Measured properties

## AlAs (zincblende)
Measured results
smallest direct gap: 3.1 eV